Measured properties

| compound | Poisson's ratio, experimental |
|---|---|
| MgO (Fm-3m, periclase, adiabatic, isotropic average from single-crystal data, 298 K) | 0.182 |
| CaF2 (Fm-3m, fluorite, Hill average of single-crystal constants, 298 K) | 0.283 |
| Re (P63/mmc, hcp) | 0.293 |
| CoSb3 (Im-3, skutterudite, 99% dense, 298 K) | 0.23 |
| U (α, sigma23, transverse strain along [001], along [010]) | 0.39 |
| U (approximate, depends on manufacture, 573 K) | 0.23 |
| Al (polycrystal, rod, 291 K) | 0.34 |
| Zr0.97Y0.06O2.03 (polycrystal, tetragonal) | 0.31 |
| SmS (Fm-3m, polycrystal, NaCl type) | 0.208 |
| Rb (bcc) | 0.292 |
| Fe (120 K) | 0.284 |
| CsI (Pm-3m, CsCl type, Hill average from single-crystal constants, 286 K) | 0.255 |
| TaC (fcc) | 0.24 |
| Ge (298 K) | 0.181 |
| BaO (Fm-3m, rock salt, adiabatic, Hill average of single-crystal constants, 298 K) | 0.297 |
| Sn (β) | 0.357 |
| C (diamond, isotropic average) | 0.07 |
| Ge (n-type, along [111], 298 K) | 0.156 |
| Si | 0.266 |
| Fe (293 K) | 0.293 |
| Al (polycrystal, commercial-purity foil, above 99%) | 0.34 |
| Eu | 0.167 |
| Ru (polycrystal, hexagonal, derived from measured elastic moduli) | 0.23 |
| Li (Im-3m, bcc, 298 K) | 0.36 |